Reported measurements

composition, source, refractive index
"K2SeO4 (Pnma, at 589 nm, H1_6 type, least principal value)", experimental, 1.5352
Zn (at 578 nm), experimental, 1.47
"Mn7SbAsO12 (at 589 nm, manganostibite, middle principal value)", experimental, 1.95
"CdS (at 633 nm, light polarisation listed as parallel, [100] acoustic wave)", experimental, 2.44
"SiO2 (P41212, at 589 nm, keatite, along c)", experimental, 1.513
"Ca(OCl)2 (at 589 nm, greatest principal value)", experimental, 1.65
"MgSiO3 (at 589 nm, enstatite (orthorhombic), natural mineral, low-iron end, middle principal value)", experimental, 1.659
"TiO2 (P42/mnm, rutile, mean index)", experimental, 2.7
NaClO3 (at 257 nm), experimental, 1.585
"Be3Al2Si6O18 (P6/mcc, at 589 nm, beryl, natural emerald (Borbur, Colombia), Cr-bearing, along c)", experimental, 1.569
"CeAl3(PO4)2(OH)6 (at 589 nm, florencite, natural mineral, mixed rare earths, in the basal plane)", experimental, 1.68
"CaHAsO4 (at 589 nm, middle principal value)", experimental, 1.65
"Ca3Fe2(SiO4)3 (Ia-3d, at 589 nm, garnet (andradite), natural gem mineral)", experimental, 1.888
"B(OH)3 (at 589 nm, greatest principal value)", experimental, 1.462
"ZnS (F-43m, at 539.1 nm, cubic)", experimental, 2.395
CaF2 (infrared window material), experimental, 1.42